Reported measurements

Measurements on V (along [100], 293 K) yield a transverse speed of sound of 2.66 km/s. By experiment, one obtains for Au (polarised along [1-10], along [110], 293 K) a transverse speed of sound of 0.87 km/s. Measurements on TlSr2Ca0.5Pr0.5Cu2O7 (ceramic, 1212, corrected for porosity, 10 MHz, minor 1201 phase present, 80 K) yield a transverse speed of sound of 2.03 km/s. Measurements on CaO (isotropic average from elastic moduli, 600 K) yield a transverse speed of sound of 4.796 km/s. By experiment, one obtains for Al2O3 (sapphire) a transverse speed of sound of 6.42 km/s. By experiment, one obtains for Cu a transverse speed of sound of 2.24 km/s. Measurements on CaMg(CO3)2 (dolomite, isotropic polycrystal average) yield a transverse speed of sound of 3.96 km/s. Measurements on Na0.47Ca0.53Al1.53Si2.47O8 (plagioclase, displacement along [100], along [001]) yield a transverse speed of sound of 3.4 km/s. By experiment, one obtains for InSb (F-43m, zincblende, parallel transverse mode, along [110]) a transverse speed of sound of 2.29 km/s. By experiment, one obtains for MgAl2O4 (Fd-3m, spinel, Hill average from single-crystal elastic constants, 298 K) a transverse speed of sound of 5.471 km/s. By experiment, one obtains for Mg (hexagonal, along c, 293 K) a transverse speed of sound of 3.06 km/s. By experiment, one obtains for Na0.42Ca0.58Al1.58Si2.42O8 (plagioclase, displacement along [010], along [101]) a transverse speed of sound of 2.96 km/s.